- Sm0.5Ca0.5MnO3 (approximate, CE-type order, from magnetisation bump): Néel temperature (measured) 170 K
- ScMn6Sn6: Néel temperature (measured) 384 K
- Sm3Ga5O12 (Ia-3d, garnet): Néel temperature (measured) 0.97 K
- V6O13: Néel temperature (measured) 55 K